Laboratory data

Task: give the experimental result for Rb2WO4 (powder, monoclinic).
Answer: unit cell a = 12.841 Å, b = 6.285 Å, c = 7.854 Å

Q: What unit cell has been measured for K2CaNi(NO2)6?
A: a = 10.34 Å.

Task: give the experimental result for Na4SnSe4 (tetragonal).
Answer: unit cell a = 8.169 Å

Q: What unit cell has been measured for LiAlSi2O6(H2O) (bikitaite)?
A: c = 7.603 Å.

Task: give the experimental result for Ga2S3 (α, monoclinic, ordered wurtzite-like).
Answer: unit cell a = 11.14 Å, b = 6.411 Å, c = 7.038 Å

Q: What unit cell has been measured for NdBO3 (aragonite type, Pmcn)?
A: a = 5.041 Å, b = 8.08 Å, c = 5.729 Å.

Q: What unit cell has been measured for YbFe4P12 (Im-3, filled skutterudite)?
A: a = 7.783 Å.

Task: give the experimental result for Mn81.5Si18.5 (υ).
Answer: unit cell a = 16.99 Å, b = 28.63 Å, c = 4.656 Å

Q: What unit cell has been measured for Ag3.99Ba6Sn4.00S16 (cubic)?
A: a = 14.713 Å.

Task: give the experimental result for ErS (Fm-3m, NaCl type).
Answer: unit cell a = 5.424 Å

Task: give the experimental result for Ba(Sm0.5Ta0.5)O3 (perovskite).
Answer: unit cell a = 8.519 Å

Q: What unit cell has been measured for Sm (rhombohedral, equivalent hexagonal cell, 297 K)?
A: a = 3.629 Å, c = 26.207 Å.